- FeSO4(H2O)7 (at 671 nm, greatest principal value): refractive index (lab-measured) 1.5
- Y3Al5O12 (at 589 nm, cubic, synthetic): refractive index (lab-measured) 1.8
- PbF2 (Fm-3m, at 706.52 nm, β, 291.65 K): refractive index (lab-measured) 1.8
- SiO2 (amorphous, at 589 nm, fused silica glass): refractive index (lab-measured) 1.5
- Al2SiO4F2 (at 589 nm, topaz, natural, 20.37% F, 0.19% water, least principal value): refractive index (lab-measured) 1.6
- Bi12GeO20 (at 632.8 nm): refractive index (lab-measured) 2.5
- MgB4O5(OH)4(H2O)7 (P-1, at 589 nm, hungchaoite, middle principal value): refractive index (lab-measured) 1.5
- Na2K4(SO4)3 (at 589 nm, along c): refractive index (lab-measured) 1.5
- ZnSe (polycrystal, at 3300 nm, hot-pressed, microcrystalline): refractive index (lab-measured) 2.4
- CaAl2Si3O10(H2O)3 (at 589 nm, scolecite, anisotropic crystal): refractive index (lab-measured) 1.5
- PbS (at 633 nm): refractive index (lab-measured) 4.3
- MgSe (at 589 nm): refractive index (lab-measured) 2.4
- ZnSe (F-43m, at 1400 nm, zincblende, 300 K): refractive index (lab-measured) 2.4
- SiO2 (at 200 nm, α-quartz, in the basal plane): refractive index (lab-measured) 1.6
- Mg5Al5Si6O21(OH)7 (at 589 nm, pumpellyite, least principal value): refractive index (lab-measured) 1.7
- Ba2Si3O8 (at 589 nm, least principal value): refractive index (lab-measured) 1.6